composition, source, second-harmonic coefficient [pm/V]
"NH4H2PO4 (at 694.3 nm, d14)", experimental, 0.51
"Ba2NaNb5O15 (mm2, d15, fundamental 1064 nm where available)", experimental, -13.2
"LiGaO2 (orthorhombic, d33)", experimental, 0.57
"AgGaS2 (at 2530 nm, d36)", experimental, 13.7
"KH2PO4 (at 1058.2 nm, d14)", experimental, 0.49
RbTiOPO4 (d32), experimental, 3.6
Gd2(MoO4)3 (d33), experimental, -0.04
"Gd2(MoO4)3 (at 1060 nm, orthorhombic, d32)", experimental, 2.3
LiNbO3 (largest diagonal coefficient (dii)), experimental, 25
"LiIO3 (at 1064.2 nm, d33, relative to quartz d11)", experimental, -5.15
RbTiOPO4 (d32), experimental, 4.1
BiB3O6 (d14), experimental, 2.3